Experimental results

As measured, Cd2SiO4 is found to have a melting point of 1252 °C.
As measured, Na2CO3(H2O)10 (monoclinic) is found to have a melting point of 32 °C.
BaCl2 was studied experimentally, and its melting point equals 961 °C.
As measured, CaF2 (CaF2 type) is found to have a melting point of 1418 °C.
As measured, FeBr3 is found to have a melting point of 297 °C.
KAsO3 was studied experimentally, and its melting point equals 650 °C.
HfC (fcc) was studied experimentally, and its melting point equals 3900 °C.
As measured, Ge2As2Te5 (incongruent) is found to have a melting point of 449 °C.